Experimental results

GaN (wurtzite, acceptor, thermal activation energy, for Mg) | measured | defect level above the valence band 150 meV
Si (acceptor, ground-state ionization energy, for Al) | measured | defect level above the valence band 70 meV
GaAs (acceptor, As site, for Ge) | measured | defect level above the valence band 41 meV
GaAs (acceptor, very dilute doping limit, for Mn) | measured | defect level above the valence band 110 meV